Measured properties

compound, source, standard entropy [J/(mol K)]
Sr(IO3)2(H2O)6 (298 K), measured, 456